Laboratory data

composition	melting point (measured) [°C]
W0.74Re0.26	3120
SiCl4	-68.4
GeO2 (hexagonal, quartz type)	1116
BaI2(H2O)6 (incongruent, melts in own crystal water)	25.7
SiH3SiH2GeH3	-113.4
NaClO3 (cubic)	248
W5Si3 (tetragonal, T1)	2320
Pt0.697Ir0.303 (solidus)	1885
FeAl2	1178
BeF2 (measured on initially vitreous sample)	545
NH4V(SO4)2(H2O)12	49
P4S10	280
PtGe2 (incongruent, peritectic)	855
CaB2O4	1130
YBa2Cu3O7 (incongruent, peritectic decomposition in air, oxygen-deficient)	999
Cu2FeGeS4 (congruent)	983
Sr0.75Ba0.25Nb2O6	1500
BaS3 (incongruent)	554
SOBr2	-52.2
Re	3150
Ho2O3 (freezing point)	2330
Ag2Te (high hessite)	960
Ti (commercially pure)	1660
Fe2Nb	1626
ICl (α)	27.3
Pt (polycrystal, 99.999% pure wire)	1769
Te (at 0.18 mm Hg)	450
Fe3O4	1590
MoC (η, congruent)	2550
BrF5 (solid)	-61.4
Al2O3 (in air)	2065
Ge (listed as softening temperature)	937